Experimental results

## Mg3Nd2(NO3)12(H2O)24 (at 486.1 nm, hexagonal, along c)
Measured results
refractive index: 1.5

## SiO2 (amorphous, at 1529.52 nm, fused silica, 744 K)
Measured results
refractive index: 1.4

## HgS (at 671 nm, cinnabar, natural mineral, in the basal plane)
Measured results
refractive index: 2.8

## Cu3(MoO4)2(OH)2 (at 589 nm, lindgrenite)
Measured results
refractive index: 2